Values from experiment

formula	static permittivity (lab-measured)
K0.47Na0.53NbO3 ([001]C-poled, free (constant stress), along a)	2194
HgTe (F-43m, zincblende)	20.8